Experimental results

By experiment, one obtains for NaNO3 (R-3c, calcite type, to ferroelectric R3c phase) a transition pressure of 45 kbar. Measurements on K2Cd(CN)4 (II, to phase III, hausmannite-type tetragonally distorted spinel) yield a transition pressure of 8 kbar.